mercury gallium selenide
Bandgap: 1.95 eV

molybdenum(IV) selenide (MoSe₂)
Bandgap: 1.1 eV